Experimental results

## Li0.5Fe0.5Cr2O4
Experimental results
Curie temperature: 80 °C

## Fe0.764Al0.236
Experimental results
Curie temperature: 500 °C

## Fe0.96Ir0.04
Experimental results
Curie temperature: 753 °C

## BaFe11.6Ni0.2Zr0.2O19 (powder, M-type hexaferrite, treated at 1070 C)
Experimental results
Curie temperature: 398 °C

## Fe0.978Ru0.022
Experimental results
Curie temperature: 733 °C

## BaCoFe17O27
Experimental results
Curie temperature: 430 °C

## Co0.905Ti0.095 (Fm-3m, α, fcc, solid solution at solubility limit)
Experimental results
Curie temperature: 870 °C

## Ni0.925Sb0.075
Experimental results
Curie temperature: 23 °C

## MnB (orthorhombic)
Experimental results
Curie temperature: 260 °C

## Fe14Y2B (polycrystal, tetragonal Fe14R2B, main phase in crystallized melt-spun Fe77R15B8 ribbon)
Experimental results
Curie temperature: 287 °C

## (NiO)0.249(ZnO)0.249(Fe2O3)0.502 (ceramic, spinel)
Experimental results
Curie temperature: 250 °C

## Li0.5Fe1.25Cr1.25O4
Experimental results
Curie temperature: 217 °C

## Fe72.5Ga27.5 (Pm-3m, L1_2, approximate)
Experimental results
Curie temperature: 570 °C

## Y1.88Lu0.2Ca0.92Ge0.92Fe4.08O12 (Ia-3d, garnet, approximate)
Experimental results
Curie temperature: 190 °C

## Mn0.48Zn0.52Fe2O4 (Fd-3m, spinel)
Experimental results
Curie temperature: 100 °C

## CrO2 (tetragonal)
Experimental results
Curie temperature: 120 °C